Values from experiment

compound, source, density [g/cm³]
"Al65Cu25V5Ti5 (amorphous, melt-spun)", measured, 3.96
"PbNb2O6 (R3m, changbaiite)", measured, 6.48
"Cu3Se2 (P-421m, umangite, X-ray density)", measured, 6.59
"Sn (grey, 298 K)", measured, 5.76
Mg6Fe2CO3(OH)16(H2O)4 (sjögrenite), measured, 2.11
"ZnCO3 (R-3c, smithsonite, specific gravity of mineral)", measured, 4.38
Na6(SO4)2ClF (sulfohalite), measured, 2.51
"CsZnYbS3 (calculated from X-ray cell, 153 K)", measured, 4.924
AlN (listed as bulk density), measured, 3.26
UV2Al21 (X-ray density), measured, 3.963
CrBe2, measured, 4.245
ZnCr2O4 (cubic), measured, 5.29